Laboratory data

Task: give the experimental result for GaN (P63mc, film, wurtzite, from I2 bound-exciton line shift, epilayer on sapphire, up to 7 GPa, photoluminescence, 300 K).
Answer: pressure slope of the gap 47 meV/GPa

Task: give the experimental result for Ge (Fd-3m, diamond, indirect gap).
Answer: pressure slope of the gap 50 meV/GPa

Task: give the experimental result for Ge (indirect, Gamma-L).
Answer: pressure slope of the gap 50 meV/GPa

Q: What pressure slope of the gap has been measured for GaAs (direct gap E0, linear coefficient)?
A: 116 meV/GPa.

Task: give the experimental result for GaAs (direct, conduction minimum at Gamma).
Answer: pressure slope of the gap 120 meV/GPa

Q: What pressure slope of the gap has been measured for AlSb (indirect gap, Gamma-X)?
A: -15 meV/GPa.

Q: What pressure slope of the gap has been measured for As2Se3 (amorphous, optical absorption edge, melt-quenched glass)?
A: -130 meV/GPa.

Q: What pressure slope of the gap has been measured for InP (F-43m, zincblende)?
A: 84 meV/GPa.